Experimental results

Q: What density has been measured for K2.15Pb1.70Sb8.15Se15 (monoclinic, 298 K)?
A: 5.7 g/cm³.

Task: give the experimental result for Tl2Sb6As4S16 (Pna21, pierrotite, calculated from X-ray cell).
Answer: density 4.8 g/cm³

Q: What density has been measured for C (Fd-3m, film, diamond, CVD polycrystalline film)?
A: 3.5 g/cm³.

Task: give the experimental result for NaBrO3 (P213, FeSi type).
Answer: density 3.3 g/cm³

Task: give the experimental result for C (diamond, 298 K).
Answer: density 3.5 g/cm³

Q: What density has been measured for MgSO4 (orthorhombic, observed density)?
A: 2.9 g/cm³.

Q: What density has been measured for Ni(OH)Cl (C19 type, hexagonal 6-layer cell)?
A: 3.5 g/cm³.

Q: What density has been measured for TiB2 (P6/mmm, C32, theoretical density)?
A: 4.5 g/cm³.